Task: give the experimental result for Fe (film, surface cleanliness not verified spectroscopically, for C2H4).
Answer: heat of adsorption 3 eV

Q: What heat of adsorption has been measured for W ((110) face, assuming monolayer capacity N1 = 2e14, for Ar)?
A: 0.1409 eV.

Q: What heat of adsorption has been measured for GaAs (desorption energy, for As2)?
A: 0.38 eV.

Q: What heat of adsorption has been measured for SiO2 (desorption energy, for C60)?
A: 1 eV.